Si3N4 (amorphous, film) by measurement -> static permittivity 8
BaTiO3 (tetragonal, along c, 298 K) by measurement -> static permittivity 150
Sr0.07K0.45Bi0.47TiO3 (ceramic, perovskite, 298 K) by measurement -> static permittivity 870
TlBr (10^3 to 10^7 Hz, 298 K) by measurement -> static permittivity 30
Sr4Ti3O10 (Ruddlesden-Popper, at microwave frequency) by measurement -> static permittivity 76
Ba3MgTa2O9 (ceramic, perovskite, at about 10 GHz, 1-2 mol% Mn added) by measurement -> static permittivity 25
Si (Fd-3m, diamond, low frequency) by measurement -> static permittivity 12
CuCl (unclamped, 298 K) by measurement -> static permittivity 10
(NH4)2SO4 (small alternating voltage, along b, 298 K) by measurement -> static permittivity 9.3
Pb0.91La0.09Zr0.635375Ti0.342125O3 (film, 1 kHz-1 MHz, low field) by measurement -> static permittivity 4000
KI (at 1 MHz, 293 K) by measurement -> static permittivity 5
K0.5Na0.5NbO3 (ceramic, 1 mol% ZnO added, at 1 kHz, 97% dense) by measurement -> static permittivity 652
Na3Li2Nb5O15 (tungsten bronze, along c) by measurement -> static permittivity 100
SiO2 by measurement -> static permittivity 4.6
LiTaO3 (constant stress, along c, 298 K) by measurement -> static permittivity 45
Ba0.6Sr0.4TiO3 (ceramic, microwave frequency) by measurement -> static permittivity 838
Pb0.85Ca0.11Sr0.04Ti0.96Fe0.04O3 (ceramic, poled at 6 kV/mm, constant stress, along poling axis, along c) by measurement -> static permittivity 165
Ba3MgNb2O9 (ceramic, at microwave frequency) by measurement -> static permittivity 31
Bi12SiO20 by measurement -> static permittivity 55
CdS (P63mc, wurtzite, in the basal plane) by measurement -> static permittivity 9
Al2O3 (R-3c, α) by measurement -> static permittivity 9.5
Al2O3 (film, 8 nm MBE gate dielectric) by measurement -> static permittivity 9
HfO2 (film, nanoscale film) by measurement -> static permittivity 28
Ba2NaNb5O15 (along y, 303 K) by measurement -> static permittivity 242
LiNbO3 (R3c, clamped, congruent composition, along c, 298 K) by measurement -> static permittivity 27
Ba2NaNb5O15 (mm2, eps33, clamped, along c) by measurement -> static permittivity 32
NH4H2PO4 (unclamped, along c) by measurement -> static permittivity 16
AlN (P63mc, wurtzite, in the basal plane) by measurement -> static permittivity 7.8
NiFe2O4 (Fd-3m, inverse spinel, 298 K) by measurement -> static permittivity 19
PbTi0.392Zr0.539V0.049Cd0.01W0.01O3 (ceramic, poled, along poling axis, constant stress) by measurement -> static permittivity 610
Ba0.14K0.4Bi0.44TiO3 (ceramic, 298 K) by measurement -> static permittivity 630
GdAlO3 (film, orthorhombic) by measurement -> static permittivity 24